Values from experiment

## CaMgSiO4 (monticellite, along a)
Measured results
linear thermal expansion coefficient: 13.65 10⁻⁶/K

## Si (298 K)
Measured results
linear thermal expansion coefficient: 2.64 10⁻⁶/K

## SiO2 (quartz, along c, 273 to 391 K)
Measured results
linear thermal expansion coefficient: 8.7 10⁻⁶/K

## Na3K(AlSiO4)4 (nepheline)
Measured results
linear thermal expansion coefficient: 12 10⁻⁶/K

## SiO2 (α-quartz, along a, 298 K)
Measured results
linear thermal expansion coefficient: 13.7 10⁻⁶/K

## C (graphite, pyrolytic graphite, approximate mean, along c, 273 to 1073 K)
Measured results
linear thermal expansion coefficient: 28.5 10⁻⁶/K

## GaN (in the basal plane)
Measured results
linear thermal expansion coefficient: 5.6 10⁻⁶/K

## I2 (293 to 373 K)
Measured results
linear thermal expansion coefficient: 93.6 10⁻⁶/K

## Ti (P63/mmc, hcp, 298 K)
Measured results
linear thermal expansion coefficient: 8.4 10⁻⁶/K

## W (polycrystal, rod annealed at 2800 C, 273 to 773 K)
Measured results
linear thermal expansion coefficient: 4.45 10⁻⁶/K

## Ti (α (hcp), 293 K)
Measured results
linear thermal expansion coefficient: 8.5 10⁻⁶/K

## Mg2TiO4 (Fd-3m, powder, qandilite, 25 C term of polynomial fit to lattice parameters over 25-890 C, 298 K)
Measured results
linear thermal expansion coefficient: 8.3 10⁻⁶/K